Reported measurements

Measurements on La0.6Rh4P12 (Im-3, filled skutterudite, synthesized at 4 GPa) yield a superconducting temperature of 17 K.

Measurements on RhPb2 yield a superconducting temperature of 2.66 K.

Measurements on YBa2Cu3O6.9 yield a superconducting temperature of 91 K.

Measurements on Cu3Sn yield a superconducting temperature of 1.31 K.

By experiment, one obtains for In (film, deposited on cold substrate) a superconducting temperature of 4.25 K.

Measurements on Ca3Rh4Ge13 (Pr3Rh4Sn13 type, cP40) yield a superconducting temperature of 2.1 K.

Measurements on CeCoIn5 (tetragonal) yield a superconducting temperature of 2.3 K.

Measurements on YBa2Cu3O7 (film, approximate, grown by liquid-phase epitaxy) yield a superconducting temperature of 90 K.